PtTl2 is a metallic conductor, and has no band gap.

What is the band gap of TlBr? It is 2.68 eV.